Measured properties

| compound | static permittivity, measured |
|---|---|
| BaTiO3 (low audio frequency, 298 K) | 1200 |
| Pr(Mg0.5Ti0.5)O3 (ceramic, microwave frequency) | 28 |
| ZnSe (F-43m, zincblende) | 8.3 |
| K2Sr9Nb20O60 (tetragonal potassium tungsten bronze, polydomain, at 1 kHz, along c, 294 K) | 1600 |
| WSe2 (along c) | 9 |
| AlN (at 8.5 GHz, 298 K) | 8.15 |
| KH2AsO4 (paraelectric, point group -42m, clamped (constant strain), along c) | 19 |
| EuF2 (at 1-300 kHz, 298 K) | 7.7 |
| La0.6333Na0.1Mg0.5W0.5O3 (ceramic, microwave frequency) | 23 |
| Sr0.5Ca0.5TiO3 (ceramic, at 1.2 GHz) | 236 |
| SiO2 (amorphous, fused quartz, 80-85 field alternations per second) | 3.78 |
| AgInTe2 (along [111], 300 K) | 7.68 |
| Al2O3 (sapphire, at 35 GHz, in the basal plane, 296 K) | 9.392 |
| CaMg(CO3)2 (dolomite, at 75 cm wavelength (400 MHz), in the basal plane) | 7.8 |
| BaTiO3 (ceramic, perovskite, at 2200 Hz, 298 K) | 1700 |
| BaTiO3 (polycrystal, at 1 MHz, 298 K) | 1170 |
| BaTiO3 (component paired with r42 = r51) | 4300 |
| K3PO4 (at 2 MHz) | 7.8 |
| PbMg0.2233Nb0.4467Ti0.33O3 (constant stress, poled along [001], along [001], 298 K) | 8200 |
| Ge (at 900 GHz, 298 K) | 16.05 |
| CaSO4(H2O)2 (gypsum, at 1 MHz) | 6.39 |
| ZnO (bulk, along c) | 11 |
| Si3N4 (amorphous, 298 K) | 7.5 |
| Sr3MgNb2O9 (ceramic, at microwave frequency) | 33 |